Laboratory data

composition & method & static permittivity \\
\hline
Ta2O5 (film, e-beam evaporated, highest annealing temperature, crystallised) & experiment & 28 \\